Reported measurements

By experiment, one obtains for SiO2 (P42/mnm, stishovite) an elastic constant C66 of 310 GPa.
Measurements on KAlSi3O8 (monoclinic, unique axis along z) yield an elastic constant C66 of 24 GPa.
By experiment, one obtains for SiO2 (quartz, adiabatic, 298 K) an elastic constant C66 of 40 GPa.
Measurements on ThRu2Si2 (80 K) yield an elastic constant C66 of 102 GPa.
By experiment, one obtains for Mn2SiO4 (olivine, 298 K) an elastic constant C66 of 58 GPa.
Measurements on CaSO4(H2O)2 (gypsum) yield an elastic constant C66 of 11 GPa.
By experiment, one obtains for SiO2 (α-quartz) an elastic constant C66 of 41 GPa.
Measurements on BaTiO3 yield an elastic constant C66 of 134 GPa.
Measurements on In (bct, 371 K) yield an elastic constant C66 of 10 GPa.
Measurements on KH2AsO4 (293 K) yield an elastic constant C66 of 7 GPa.
By experiment, one obtains for Y (hexagonal, 298 K) an elastic constant C66 of 25 GPa.
Measurements on Fe2SiO4 (fayalite, 500 K) yield an elastic constant C66 of 54 GPa.
By experiment, one obtains for Li2B4O7 an elastic constant C66 of 46 GPa.
Measurements on BaMgF4 (293 K) yield an elastic constant C66 of 25 GPa.
By experiment, one obtains for Sb (298 K) an elastic constant C66 of 34 GPa.
Measurements on Sn (I41/amd, β (body-centered tetragonal)) yield an elastic constant C66 of 24 GPa.